Values from experiment

compound & method & zone-centre LO phonon [cm⁻¹] \\
\hline
MgO (Fm-3m, B1 (NaCl), periclase, approximate value) & experiment & 720 \\
KI (Fm-3m, NaCl structure, 95 K) & experiment & 142 \\